## K2Si4O9 (wadeite-type, tetrahedral Si(1)-O(2)', for Si-O)
Experimental results
bond length: 1.66 Å

## ThCu2Si2 (I4/mmm, ThCr2Si2 type, for Cu-Si)
Experimental results
bond length: 2.41 Å

## Gd10I16C4 (for C-C)
Experimental results
bond length: 1.43 Å

## K2NaSb3O9 (Pn-3, cubic KSbO3 type, for Na-O)
Experimental results
bond length: 2.51 Å

## Ti2O3 (α-Al2O3 type, for Ti-Ti, along c)
Experimental results
bond length: 2.578 Å

## Po (for Po-Po, 298 K)
Experimental results
bond length: 3.34 Å

## Mg2RuH6 (for Ru-H)
Experimental results
bond length: 1.67 Å

## CsAl(SO4)2(H2O)12 (alum, water H2O(2), first H, for O-H)
Experimental results
bond length: 0.974 Å